Experimental results

- Cu2GeTe3 (tetragonal, zincblende-like subcell, half the doubled c axis): unit cell (experimental) c = 5.935 Å
- CuInSnSe4 (tetragonal): unit cell (experimental) a = 5.67 Å
- Co2ZrSn (Fm-3m, powder, AlCu2Mn type): unit cell (experimental) a = 6.233 Å
- Hg3Zr (cubic): unit cell (experimental) a = 4.365 Å
- Na11Hg52 (Na11Hg52 type): unit cell (experimental) a = 39.703 Å, c = 9.681 Å
- ZnIn2S4 (layered hexagonal, common to the polytypes): unit cell (experimental) a = 3.85 Å
- Cu2CdGeTe4 (tetragonal): unit cell (experimental) a = 6.127 Å
- AcH2 (fcc): unit cell (experimental) a = 5.67 Å